Experimental results

formula	unit cell (experimental)
LaAlO3 (R-3c, rhombohedral)	a = 5.364 Å, c = 13.11 Å
Eu2SnS4 (orthorhombic, larger reported cell)	a = 15.24 Å, b = 8.88 Å, c = 11.3 Å